Laboratory data

## NaHSeO4 (298.15 K)
Experimental results
formation enthalpy: -822 kJ/mol